Experimental results

According to lab measurements, Al2O3 (ceramic, 1 kg load) has a Knoop hardness of 1440 kgf/mm².
In the laboratory, Sn shows a Knoop hardness of 7 kgf/mm².
According to lab measurements, ZnS (polycrystal, Irtran 2) has a Knoop hardness of 355 kgf/mm².
In the laboratory, CaF2 (Fm-3m, fluorite) shows a Knoop hardness of 158.3 kgf/mm².
According to lab measurements, ZnSe (F-43m, zincblende) has a Knoop hardness of 100 kgf/mm².
According to lab measurements, SiC (100 g load, gray silicon carbide, random crystal orientation, 298 K) has a Knoop hardness of 2460 kgf/mm².
According to lab measurements, SiO2 (amorphous, fused quartz, 300 K) has a Knoop hardness of 500 kgf/mm².
According to lab measurements, C (Fd-3m, diamond) has a Knoop hardness of 7575 kgf/mm².
In the laboratory, Al2O3 (R-3c, corundum, 100 g load) shows a Knoop hardness of 2100 kgf/mm².
In the laboratory, C (Fd-3m, (110) face, diamond, 300 K) shows a Knoop hardness of 11500 kgf/mm².
In the laboratory, C (Fd-3m, diamond, 100 g load) shows a Knoop hardness of 8500 kgf/mm².
According to lab measurements, MnS ((111) face, α, along = long axis of indent, along [0-11], 293 K) has a Knoop hardness of 140 kgf/mm².